{"formula": "Li2HfO3", "source": "experimental", "unit cell": "a = 5.42 Å, b = 8.98 Å, c = 5.39 Å"}
{"formula": "NaSCN (orthorhombic)", "source": "experimental", "unit cell": "a = 5.63 Å, b = 13.331 Å, c = 4.085 Å"}
{"formula": "GaRh (Pm-3m, CsCl type)", "source": "experimental", "unit cell": "a = 3.01 Å"}
{"formula": "Ag2S (Im-3m, argentite, cubic high-temperature form, high-temperature form, stable above about 170 C)", "source": "experimental", "unit cell": "a = 4.89 Å"}
{"formula": "Ni53Mn23.5Ga23.5 (polycrystal, 7M martensite, orthorhombic, melt-spun ribbon annealed 1 h at 1073 K, 298 K)", "source": "experimental", "unit cell": "a = 6.076 Å, b = 5.779 Å, c = 5.534 Å"}
{"formula": "Ba2YbAlO5 (monoclinic)", "source": "experimental", "unit cell": "a = 7.199 Å, b = 7.434 Å, c = 6.032 Å"}
{"formula": "CdSeO4(H2O)", "source": "experimental", "unit cell": "a = 7.679 Å, b = 7.723 Å, c = 8.207 Å"}
{"formula": "MgCuSn", "source": "experimental", "unit cell": "a = 6.22 Å"}
{"formula": "MgRh2O4 (Fd-3m, polycrystal, spinel)", "source": "experimental", "unit cell": "a = 8.5 Å"}
{"formula": "USi (FeB type)", "source": "experimental", "unit cell": "b = 7.67 Å, c = 3.91 Å"}
{"formula": "BaTm0.5Nb0.5O3 (Fm-3m, (NH4)3FeF6 type)", "source": "experimental", "unit cell": "a = 8.408 Å"}
{"formula": "YbCo6Ge6 (P6/mmm, YCo6Ge6 type)", "source": "experimental", "unit cell": "a = 5.078 Å, c = 3.91 Å"}
{"formula": "Bi2Fe4O9 (polycrystal, 298 K)", "source": "experimental", "unit cell": "a = 7.973 Å, b = 8.441 Å, c = 6.003 Å"}
{"formula": "Ca(BiO)2(CO3)2 (I4/mmm, beyerite)", "source": "experimental", "unit cell": "a = 3.767 Å, c = 21.69 Å"}
{"formula": "KAlSi3O8 (maximum microcline, natural, Or98Ab2)", "source": "experimental", "unit cell": "a = 8.56 Å, b = 12.964 Å, c = 7.215 Å"}
{"formula": "Ta44Mn6Al36C14 (Fd-3m, eta (filled Ti2Ni type))", "source": "experimental", "unit cell": "a = 11.64 Å"}